Al0.995Ag0.005 (chemical interdiffusion coefficient, for Ag, 773 to 868 K) | experimental | activation energy of diffusion 120.6 kJ/mol
V (interstitial C, relaxation peak at 0.55 Hz, for C, 435 K) | experimental | activation energy of diffusion 114.2 kJ/mol
Co0.6Fe0.4 (fcc, interdiffusion, for Co-Fe, 1273 to 1673 K) | experimental | activation energy of diffusion 217.3 kJ/mol
Zr (polycrystal, α, for Ta, 973 to 1073 K) | experimental | activation energy of diffusion 293.1 kJ/mol
Ti0.85Fe0.15 (β, chemical interdiffusion, for Fe, 973 to 1573 K) | experimental | activation energy of diffusion 214.4 kJ/mol
Al (intrinsic Si diffusivity, 0-0.5 at.% Si, for Si, 753 to 893 K) | experimental | activation energy of diffusion 140.1 kJ/mol
Zr (Im-3m, polycrystal, β, for Ag, 1224 to 1463 K) | experimental | activation energy of diffusion 136.9 kJ/mol
Ti (α, for Co, along c, 871 to 1135 K) | experimental | activation energy of diffusion 126.1 kJ/mol
Fe0.942Ni0.058 (polycrystal, for Ni, 1433 to 1663 K) | experimental | activation energy of diffusion 307.7 kJ/mol
Au0.35Ni0.65 (polycrystal, for Ni) | experimental | activation energy of diffusion 165.8 kJ/mol
Si (for P, 1300 to 1600 K) | experimental | activation energy of diffusion 364 kJ/mol
Fe (α, for Si, 1100 to 1173 K) | experimental | activation energy of diffusion 229 kJ/mol
SiO2 (for He, 293 K) | experimental | activation energy of diffusion 23 kJ/mol
Co0.7Ni0.3 (polycrystal, paramagnetic region, for Ni, 1323 to 1523 K) | experimental | activation energy of diffusion 271.3 kJ/mol
Cr (for C, 1473 to 1773 K) | experimental | activation energy of diffusion 111 kJ/mol
MgO (extrinsic, for O) | experimental | activation energy of diffusion 261 kJ/mol
Mg (hcp, self-diffusion, for Mg, in the basal plane) | experimental | activation energy of diffusion 136 kJ/mol
Fe0.9236Si0.0764 (for Fe, 1173 to 1373 K) | experimental | activation energy of diffusion 228.2 kJ/mol
Cr0.143Ni0.857 (polycrystal, for Fe, 1286 to 1536 K) | experimental | activation energy of diffusion 296.5 kJ/mol
In (randomly oriented single crystals, for Au, 298 to 423 K) | experimental | activation energy of diffusion 28.1 kJ/mol
Mo0.657W0.343 (chemical interdiffusion, composition converted from wt%, for W, 2273 to 2773 K) | experimental | activation energy of diffusion 450.9 kJ/mol
WSi2 (bulk of silicide layer, liquid Cu between W and Si, for Si, 1423 to 1573 K) | experimental | activation energy of diffusion 76.6 kJ/mol
TiO2 (in air, for Ti, along c) | experimental | activation energy of diffusion 250.6 kJ/mol
Ta (for N) | experimental | activation energy of diffusion 159 kJ/mol
Co0.486Ga0.514 (polycrystal, for Ga) | experimental | activation energy of diffusion 319.4 kJ/mol
Pu (polycrystal, ε, for Ag, 772 to 884 K) | experimental | activation energy of diffusion 40.2 kJ/mol
ZrO2 (for O) | experimental | activation energy of diffusion 234.46 kJ/mol
Hf (α, sample contains 2.1% Zr, for Hf, along c, 1493 to 1883 K) | experimental | activation energy of diffusion 370.1 kJ/mol
Fe0.9872Mn0.0128 (polycrystal, fcc, for Ni) | experimental | activation energy of diffusion 279.8 kJ/mol
FeAl (Pm-3m, B2, approximate composition, for Fe) | experimental | activation energy of diffusion 262 kJ/mol
ZrSiO4 (zircon, for Th) | experimental | activation energy of diffusion 796 kJ/mol
Al (for Cu) | experimental | activation energy of diffusion 135 kJ/mol